When HgTe is measured, the linear thermal expansion coefficient is 4 10⁻⁶/K. When Al2O3 (R-3c, sapphire, along c, 1073 K) is measured, the linear thermal expansion coefficient is 8.5 10⁻⁶/K. When W (12 K) is measured, the linear thermal expansion coefficient is 0.0081 10⁻⁶/K. Researchers measured Pt (Fm-3m, fcc, 273 to 1173 K) and found that its linear thermal expansion coefficient is 9.94 10⁻⁶/K. When PuO2 (1048 to 1223 K) is measured, the linear thermal expansion coefficient is 14.38 10⁻⁶/K. Researchers measured SiC (ceramic, sintered SiC, 298 to 1273 K) and found that its linear thermal expansion coefficient is 4 10⁻⁶/K. When AlN (mean coefficient, 298 to 1273 K) is measured, the linear thermal expansion coefficient is 5.6 10⁻⁶/K. When CaO (ceramic, mean up to the stated temperature) is measured, the linear thermal expansion coefficient is 15.3 10⁻⁶/K. When Al (99.996% purity, 293 to 573 K) is measured, the linear thermal expansion coefficient is 25.5 10⁻⁶/K. When GaSb (F-43m, sphalerite, 300 K) is measured, the linear thermal expansion coefficient is 6.1 10⁻⁶/K. When Ca (Fm-3m, fcc, provisional value, 500 K) is measured, the linear thermal expansion coefficient is 24 10⁻⁶/K. Researchers measured Ag (linear coefficient at 0 C, 273 K) and found that its linear thermal expansion coefficient is 18.2 10⁻⁶/K. When ZnTe (F-43m, zincblende, 300 K) is measured, the linear thermal expansion coefficient is 8.4 10⁻⁶/K. Researchers measured InAs (600 K) and found that its linear thermal expansion coefficient is 5.67 10⁻⁶/K. Researchers measured Nb (polycrystal, bcc, 99.97 wt%, recrystallized) and found that its linear thermal expansion coefficient is 7.2 10⁻⁶/K. Researchers measured Al2O3 (ceramic, commercial grade, 294 to 533 K) and found that its linear thermal expansion coefficient is 6.66 10⁻⁶/K. When Al2TiO5 (ceramic, grains below 3-4 um, no microcracking) is measured, the linear thermal expansion coefficient is 9 10⁻⁶/K. Researchers measured CaCO3 (typical value, in the basal plane) and found that its linear thermal expansion coefficient is -6 10⁻⁶/K. Researchers measured Al2O3 (corundum, 273 to 373 K) and found that its linear thermal expansion coefficient is 6.5 10⁻⁶/K. When Al2O3 (filament) is measured, the linear thermal expansion coefficient is 8.3 10⁻⁶/K. Researchers measured Xe (solid, 100 K) and found that its linear thermal expansion coefficient is 250 10⁻⁶/K. Researchers measured Pu (γ, face-centered orthorhombic, 478 to 591 K) and found that its linear thermal expansion coefficient is 33.3 10⁻⁶/K. When Al2O3 (R-3c, ceramic, corundum, 273 to 373 K) is measured, the linear thermal expansion coefficient is 6 10⁻⁶/K. Researchers measured TiB2 (293 to 1623 K) and found that its linear thermal expansion coefficient is 6.4 10⁻⁶/K.